Values from experiment

formula, source, Grüneisen parameter
AgSbTe2, measured, 2.05
Cu (fcc), measured, 1.96
MgAl2O4 (750 K), measured, 1.27
KCl (650 K), measured, 1.46
Au (293 K), measured, 2.72
"SiO2 (α-quartz, low-temperature limit, T approaching 0 K, along c)", measured, -0.6
"FeCO3 (siderite, derived from measured expansion, bulk modulus, density and Cp, 300 K)", measured, 1.17
Y, measured, 0.89
Se (298 K), measured, 1.59
"CO (Pa-3, α, 10 K)", measured, 2.9
"W (derived from tabulated expansion, bulk modulus, density and specific heat)", measured, 1.746
"NaBr (Fm-3m, rocksalt, low-temperature limit)", measured, 1
"Al72Co16Ni12 (decagonal quasicrystal, approximate value)", measured, 1.6
"MgF2 (P42/mnm, rutile, using Hill average bulk modulus, 298 K)", measured, 1.207
"Mg2SiO4 (forsterite, 300 K)", measured, 1.2
Cd (close-packed), measured, 2.3
"Ta (bcc, from expansion, compressibility and heat capacity, 298 K)", measured, 1.75
W, measured, 1.75
"Sn (derived from tabulated expansion, bulk modulus, density and specific heat)", measured, 2.027
"CaMoO4 (Hill average from single-crystal elastic constants, 293 K)", measured, 0.884
"Pt (Fm-3m, fcc)", measured, 2.54
Ta, measured, 1.6
Fe (73 K), measured, 1.9
"Cu (Fm-3m, fcc, from thermal expansion, bulk modulus and heat capacity)", measured, 2.02
"Ar (solid, 84 K)", measured, 2.73
MgAl2O4, measured, 1.4
"SiO2 (amorphous, glass)", measured, 0.036
NaCl, measured, 1.7
"Fe (Im-3m, bcc, 293 K)", measured, 1.67
Nb (298 K), measured, 1.6
"KI (Fm-3m, NaCl structure)", measured, 1.54
"Cd (high-temperature harmonic limit, corrected to fixed volume)", measured, 2.34